composition & method & Poisson's ratio \\
\hline
NaBr (Fm-3m, rock salt, Hill average of single-crystal constants, 300 K) & experiment & 0.267 \\
Ni (nominal value) & experiment & 0.3 \\
Rh (Fm-3m, fcc) & experiment & 0.27 \\
Tm2O3 (791 K) & experiment & 0.289 \\
Si3N4 (ceramic, pressureless sintered, 298 K) & experiment & 0.24 \\
C (Fd-3m, diamond, aggregate average) & experiment & 0.07 \\
Ti3GeC2 (312 MAX phase) & experiment & 0.19 \\
Al2O3 (ceramic, 99.5% purity, 296 K) & experiment & 0.27 \\
Pb (298 K) & experiment & 0.4 \\
Zn (polycrystal, hcp) & experiment & 0.257 \\
Li & experiment & 0.359 \\
Mg1.8Fe0.2SiO4 (olivine, isotropic, derived from measured elastic moduli, 300 K) & experiment & 0.249 \\